| compound | refractive index, lab-measured |
|---|---|
| KCl (at 10600 nm) | 1.46 |
| Cu (at 600 nm) | 0.34 |